## Cu1.96S (djurleite, orthorhombic)
Measured results
unit cell: a = 15.71 Å, b = 13.56 Å, c = 26.84 Å